Reported measurements

Yb (Im-3m, bcc, 1047 K) was studied experimentally, and its density equals 6.569 g/cm³.